Reported measurements

When Cu4FeS3 is measured, the melting point is 1090 °C.

Researchers measured Mo8Ga41 (incongruent) and found that its melting point is 835 °C.

Researchers measured NdCl3(H2O)6 and found that its melting point is 124 °C.

Researchers measured PbBi4Te7 (incongruent) and found that its melting point is 583 °C.

When Rb4Cu16I7Cl13 (incongruent (peritectic)) is measured, the melting point is 234 °C.

Researchers measured GaTe and found that its melting point is 824 °C.

Researchers measured Li4UF8 (incongruent) and found that its melting point is 500 °C.

When YPO4 is measured, the melting point is 1950 °C.

Researchers measured TiO (cubic) and found that its melting point is 1770 °C.

Researchers measured FClO2 (solid) and found that its melting point is -123 °C.

Researchers measured LiNbO3 (R3c, stoichiometric) and found that its melting point is 1250 °C.

Researchers measured YNi (Pnma, FeB type) and found that its melting point is 1070 °C.

When WC (incongruent) is measured, the melting point is 2780 °C.

Researchers measured HfB2 (P6/mmm, AlB2 type) and found that its melting point is 3380 °C.

When S (monoclinic β, ideal, melt of S8 rings only) is measured, the melting point is 119.3 °C.

Researchers measured Na2SO4(H2O)10 (Glauber's salt, approximate, incongruent) and found that its melting point is 32 °C.

Researchers measured (PNCl2)3 (Pnma) and found that its melting point is 114.9 °C.

Researchers measured Sb2S3 (stibnite, congruent) and found that its melting point is 546 °C.

When MoSi2 (C11b) is measured, the melting point is 2030 °C.

Researchers measured Dy and found that its melting point is 1425 °C.

When W2C (hexagonal) is measured, the melting point is 2785 °C.

Researchers measured Al2O3 (at least 99.5% pure) and found that its melting point is 2050 °C.

When Ca3Al2O6 is measured, the melting point is 1538 °C.

When CsSrBr3 is measured, the melting point is 750 °C.